Laboratory data

Task: give the experimental result for FeB.
Answer: Seebeck coefficient -14.2 μV/K